Measured properties

In the laboratory, Al (polycrystal, cast, rough value) shows a Poisson's ratio of 0.3.
In the laboratory, Pt0.552Rh0.448 (30 wt% Rh, 673 K) shows a Poisson's ratio of 0.334.
According to lab measurements, Tl (polycrystal, hexagonal, derived from measured elastic moduli) has a Poisson's ratio of 0.45.
In the laboratory, Ca shows a Poisson's ratio of 0.31.
According to lab measurements, Pt (Fm-3m, fcc) has a Poisson's ratio of 0.38.
In the laboratory, Gd (derived from other measured elastic data) shows a Poisson's ratio of 0.259.
In the laboratory, NaCl (polycrystal, hot forged) shows a Poisson's ratio of 0.25.
In the laboratory, Cu (Hill average from measured single-crystal constants, 298 K) shows a Poisson's ratio of 0.35.
According to lab measurements, Be (298 K) has a Poisson's ratio of 0.056.
In the laboratory, GaAs shows a Poisson's ratio of 0.23.
According to lab measurements, BaSnO3 (ceramic, 95% dense, derived from measured E and G, 298 K) has a Poisson's ratio of 0.22.
In the laboratory, Si3N4 (ceramic, hot-pressed NC-132, with sintering additive, uncorroded) shows a Poisson's ratio of 0.28.